Experimental results

As measured, ZrO2 (amorphous, film) is found to have a static permittivity of 25.
As measured, MnNb2O6 (ceramic, at 6.8 GHz) is found to have a static permittivity of 20.9.
As measured, KH2PO4 (paraelectric, point group -42m, clamped (constant strain), along c) is found to have a static permittivity of 21.
As measured, Sb2O5 (film, anodic passive film on the metal) is found to have a static permittivity of 20.
Ba2Zn2Fe12O22 (Y-type hexaferrite (Zn2Y), along c) was studied experimentally, and its static permittivity equals 18.
Al2O3 (R-3c, ceramic, corundum, at 10 GHz, 99.9% pure, 15-45 um grains, 298 K) was studied experimentally, and its static permittivity equals 10.1.
GaTe (monoclinic, along c) was studied experimentally, and its static permittivity equals 10.58.
RbBr (at 1 kHz, 293 K) was studied experimentally, and its static permittivity equals 4.9.
As measured, Na0.5Nd0.5TiO3 (ceramic, perovskite, at 2-3 GHz, nominal Na0.55Nd0.5TiO3 (excess Na), sintered at 1300 C, 298 K) is found to have a static permittivity of 110.
SiO2 (amorphous, film, thermal oxide) was studied experimentally, and its static permittivity equals 3.8.
La4SmCrTi3O15 (ceramic, at microwave frequencies) was studied experimentally, and its static permittivity equals 34.5.
SnTe (Fm-3m, rocksalt, 300 K) was studied experimentally, and its static permittivity equals 380.